Values from experiment

Experiment gives PuAl2 (Fd-3m, MgCu2 type) a unit cell of a = 7.815 Å.

Experiments find that Ag4Cu2Pb18As12S39 (lengenbachite) has a unit cell of a = 35.13 Å, b = 11.52 Å, c = 36.9 Å.

Experiments find that Ce3Fe25Cr4 (Nd3(Fe,Ti)29 type) has a unit cell of a = 10.527 Å, b = 8.484 Å, c = 9.668 Å.

Experiment gives Bi2S3 (bismuthinite) a unit cell of a = 11.25 Å, b = 3.97 Å, c = 11.115 Å.

Experiment gives Sm1.1316Fe4B4 (Fe-B sublattice subcell of composite structure, 298 K) a unit cell of c = 3.912 Å.

Experiment gives Fe4N (antiperovskite) a unit cell of a = 3.795 Å.

Experiment gives Rb3CeF6 (Fm-3m, cubic) a unit cell of a = 9.42 Å.

Experiment gives FePO4(H2O)2 (strengite) a unit cell of a = 8.65 Å, b = 10.06 Å, c = 9.85 Å.

Experiment gives Pb24Ag0.2Sn8.8Sb7.8Fe3.74S55.6 (potosiite, Q component subcell of misfit layer structure) a unit cell of c = 5.88 Å.

Experiments find that Al2O3 (δ', spinel type with statistical cation distribution) has a unit cell of a = 3.95 Å.

Experiment gives Al(SO4)F(H2O)5 (khademite) a unit cell of a = 11.181 Å, b = 13.048 Å, c = 10.885 Å.

Experiment gives SrNd2Se4 (I-43d, Th3P4 type) a unit cell of a = 8.989 Å.